Reported measurements

According to lab measurements, MgO (Fm-3m, rock salt, adiabatic, 293 K) has a bulk modulus of 163.3 GPa.

According to lab measurements, Pt (298 K) has a bulk modulus of 260 GPa.

According to lab measurements, W has a bulk modulus of 330 GPa.

In the laboratory, NaCl (Fm-3m, NaCl structure, adiabatic, 298 K) shows a bulk modulus of 24 GPa.

In the laboratory, BaFe1.95Cr0.05As2 (I4/mmm, ThCr2Si2 type tetragonal, 298 K) shows a bulk modulus of 57.4 GPa.

In the laboratory, GdH3 (hexagonal (hcp metal sublattice), pressure derivative fixed at 4) shows a bulk modulus of 80 GPa.

According to lab measurements, RbBr (Fm-3m, NaCl structure, adiabatic, 298 K) has a bulk modulus of 13 GPa.

According to lab measurements, KCl0.923Br0.077 (Fm-3m, rock salt, adiabatic, from single-crystal elastic constants, 298 K) has a bulk modulus of 18.1 GPa.

According to lab measurements, PbTiO3 (tetragonal perovskite, Birch-Murnaghan fit with K0' fixed at 4, 298 K) has a bulk modulus of 82.4 GPa.

According to lab measurements, Au (isothermal, 80 K) has a bulk modulus of 177.9 GPa.

According to lab measurements, Pr has a bulk modulus of 30.6 GPa.

According to lab measurements, Pr (polycrystal, 300 K) has a bulk modulus of 29.5 GPa.

According to lab measurements, MgO (cubic, from single-crystal elastic constants, 973 K) has a bulk modulus of 138.7 GPa.

In the laboratory, CsVO3 (linear P-V fit) shows a bulk modulus of 62.9 GPa.

In the laboratory, ScAlO3 (Pnma, GdFeO3-type perovskite, isothermal, from high-pressure compression) shows a bulk modulus of 218 GPa.

According to lab measurements, MgSiO3 (perovskite, adiabatic, VRH average from single-crystal moduli, 295 K) has a bulk modulus of 246.4 GPa.

According to lab measurements, Hg2Cl2 (tetragonal, adiabatic, Hill average from single-crystal elastic constants, 298 K) has a bulk modulus of 20.83 GPa.

In the laboratory, KH (6-coordinated) shows a bulk modulus of 15.6 GPa.

In the laboratory, V (isothermal) shows a bulk modulus of 161.9 GPa.

In the laboratory, Al2O3 (R-3c, ceramic, α, 99.9% pure, grain size 1-6 um) shows a bulk modulus of 228 GPa.

According to lab measurements, SnS (α) has a bulk modulus of 36.6 GPa.

In the laboratory, MnS (isothermal, 298 K) shows a bulk modulus of 81 GPa.

According to lab measurements, Ho2O3 (Ia-3, polycrystal, Mn2O3 type, adiabatic, 298 K) has a bulk modulus of 134.68 GPa.

In the laboratory, Ar (Fm-3m, fcc) shows a bulk modulus of 2.7 GPa.